## H (β, cF4, below 1.3 K)
Experimental results
unit cell: a = 5.334 Å

## UOSe (P4/nmm, PbFCl type)
Experimental results
unit cell: c = 6.996 Å

## YBr3 (R-3, BiI3 type)
Experimental results
unit cell: a = 7.072 Å, c = 19.15 Å

## Mo6S8
Experimental results
unit cell: a = 9.2 Å, c = 10.88 Å

## NbN0.84 (Fm-3m, B1)
Experimental results
unit cell: a = 4.383 Å

## ThC2 (α, monoclinic)
Experimental results
unit cell: a = 6.691 Å, b = 4.24 Å, c = 6.744 Å

## Ag2MoO4 (Fd-3m, H1_1 (spinel type))
Experimental results
unit cell: a = 9.28 Å

## La1.85Ba0.15CuO4 (tetragonal)
Experimental results
unit cell: a = 3.782 Å, c = 13.249 Å